Measured properties

- Fe3(OH)6PO4 (asowskite): density (lab-measured) 2.5 g/cm³
- Cu5FeS4 (bornite): density (lab-measured) 5.1 g/cm³